The band gap is 0 eV for rhodium ditelluride and 1.23 eV for copper gallium ditelluride (CuGaTe2).